Values from experiment

Experiments find that Ge (infrared, over 1.8-20 um) has a refractive index of 4.

Experiments find that NH4H2PO4 (at 632.816 nm, relative to air, along c, 298 K) has a refractive index of 1.5.

Experiment gives ZnS (transparent range) a refractive index of 2.3.

Experiment gives Si (Fd-3m, at 600 nm, diamond) a refractive index of 3.9.

Experiments find that CaMgPO4F (at 589 nm, isokite, monoclinic) has a refractive index of 1.6.

Experiments find that Cs (at 633 nm) has a refractive index of 0.24.

Experiments find that NiSO4(H2O)6 (at 589 nm, retgersite (α)) has a refractive index of 1.5.

Experiments find that CdTe (at 1000 nm, wavelength approximate) has a refractive index of 2.8.

Experiments find that HfO2 (film, at 632.8 nm) has a refractive index of 1.9.

Experiments find that Al2SiO4F2 (at 589 nm, topaz, mean of highest and lowest indices) has a refractive index of 1.6.

Experiments find that YAlO3 (Pnma, middle principal value, 300 K) has a refractive index of 1.9.

Experiments find that Pb3(CO3)2(OH)2 (at 589 nm, hydrocerussite, artificial crystals, in the basal plane) has a refractive index of 2.1.